Measured properties

In the laboratory, MnF2 (P42/mnm, at 589 nm, rutile, middle principal value) shows a refractive index of 1.472.
According to lab measurements, Mn5(OH)4(AsO4)2 (P212121, at 589 nm, arsenoclasite, middle principal value) has a refractive index of 1.81.
In the laboratory, AlAs (at photon energy near the band gap, 300 K) shows a refractive index of 3.18.
In the laboratory, Li1.9Al10.7O17 (R-3m, film, β''-Al2O3 type, single-crystal film, along c) shows a refractive index of 1.627.
In the laboratory, ThSiO4 (I41/amd, at 589 nm, α, zircon type (thorite), grown from fluoride melt, along c) shows a refractive index of 1.888.
In the laboratory, SrF2 (film, at 10000 nm, electron-beam evaporated) shows a refractive index of 1.3.
In the laboratory, TiO2 (P42/mnm, at 589 nm, rutile, single value for anisotropic crystal) shows a refractive index of 2.712.
In the laboratory, Ca2Nb2O7 (at 632.8 nm, monoclinic, least principal value) shows a refractive index of 1.97.